Be0.6Zn0.4O exhibits a band gap of about 5.01 eV. Zn₂Mo₃O₈'s band gap is 1.9 eV.